formula	bond length (measured) [Å]
Tl2Ba2CuO6.080 (Tl-2201, tetragonal, non-superconducting sample, for Cu-O)	1.9315